OsAs₂ has a 0.9 eV band gap.

For B₂OsSc, the band gap is zero.

Cr₃Os is a metal ($E_g$ = 0 eV).

NdOs₄As₁₂ has a band gap of 0 eV. It is a metal.

Os₂Zr is a metal, with no band gap.

AsOsZr is metallic, so its band gap is 0 eV.

With a band gap of 2.0 eV, osmium disulfide is a semiconductor.

For OsNb₃, the band gap is zero.

SrOs₄Sb₁₂ has a band gap of 0 eV. It is a metal.

SrOs₄As₁₂ is a metal, with no band gap.